Si (1500 K) by measurement -> density 2295.5 kg/m³
InSe by measurement -> density 5560 kg/m³
C (diamond, approximate, 293 K) by measurement -> density 3500 kg/m³
Co0.35Fe0.65 (approximate composition, typical value) by measurement -> density 8040 kg/m³
LaCrO3 (from lattice constants, 298 K) by measurement -> density 6770 kg/m³
Sb (293 K) by measurement -> density 6691 kg/m³
Ce (298 K) by measurement -> density 6773 kg/m³
Li2SO4 (monoclinic, 298 K) by measurement -> density 2221 kg/m³